Bandgap
- ScSi: 0 eV
- Re2Sc: 0 eV